Experimental results

[measured] Ga5Ni8Zn36 (P-43m, cubic): density = 7.6 g/cm³
[measured] AgCl (chlorargyrite): density = 5.6 g/cm³
[measured] Cu2CdSnS4 (tetragonal, experimental): density = 4.8 g/cm³
[measured] Rb (bcc): density = 1.5 g/cm³